| composition | static permittivity, measured |
|---|---|
| LiNbO3 (trigonal, constant stress, along c) | 28.5 |
| CuFe2O4 (at 172.5 MHz, tan delta 0.212) | 11.1 |
| RbBr (Fm-3m, NaCl structure, 75 K) | 4.58 |
| Pb(BO2)2 (amorphous, glass) | 17.7 |
| Bi2(Zn0.3333Ta0.6667)2O7 (ceramic, microwave frequency, approximate) | 60 |
| Y3Al5O12 (garnet, at microwave frequencies) | 10.6 |
| Pb(Ti0.48Zr0.52)O3 (ceramic, along poling axis, unclamped (constant stress), along c) | 730 |
| GaAs (DC) | 12.5 |